Experimental results

- C (graphite, pyrolytic, in the basal plane, 80 K): thermal conductivity (measured) 4300 W/(m K)
- Ga (along a, 298 K): thermal conductivity (measured) 41 W/(m K)